Measured properties

Q: What transition pressure has been measured for Si (cubic Si(I), to beta-tin Si(II), pure hydrostatic, approximate)?
A: 12 GPa.

Q: What transition pressure has been measured for LiVO3 (C2/c, C2/c pyroxene, to second chain-structure phase, subtle transition)?
A: 2 GPa.

Task: give the experimental result for Zr (ω, AlB2 type hP3, to Zr-IV, bcc, 298 K).
Answer: transition pressure 35 GPa

Q: What transition pressure has been measured for Li (oC40 (Li-VII), to oC24 (Li-VIII), 298 K)?
A: 86 GPa.

Q: What transition pressure has been measured for TiO2 (P42/mnm, rutile, onset under uniaxial shock (Hugoniot), approximate, to high-pressure phase, possibly fluorite type, along [001])?
A: 34 GPa.

Q: What transition pressure has been measured for KNO3 (between modifications III and IV, 297 K)?
A: 0.2942 GPa.

Task: give the experimental result for Te (Te II, monoclinic sm(4), to orthorhombic so(4) Te III, 298 K).
Answer: transition pressure 6.6 GPa

Q: What transition pressure has been measured for Yb2O3 (Ia-3, C-type, to B-type monoclinic, onset on upstroke)?
A: 13 GPa.

Q: What transition pressure has been measured for ZnTe (F-43m, zincblende, to cinnabar structure (ZnTe-II))?
A: 8.5 GPa.

Task: give the experimental result for NH4HSO4 (between modifications II and III, 401.6 K).
Answer: transition pressure 0.1961 GPa

Q: What transition pressure has been measured for InAs (F-43m, zincblende)?
A: 7 GPa.

Task: give the experimental result for PbS (cubic, to orthorhombic structure).
Answer: transition pressure 2.4 GPa

Q: What transition pressure has been measured for Si (I41/amd, beta-Sn, to simple hexagonal)?
A: 13.5 GPa.

Q: What transition pressure has been measured for KNO3 (between modifications III and IV, 487.7 K)?
A: 0.8826 GPa.

Q: What transition pressure has been measured for KCN (between modifications II and III, 323 K)?
A: 2.0261 GPa.

Q: What transition pressure has been measured for NH4F (I, to phase II, 298 K)?
A: 0.3605 GPa.